Laboratory data

Researchers measured Bi2Te3 (bulk reference, approximate, along c, 298 K) and found that its thermal conductivity is 0.5 W/(m K).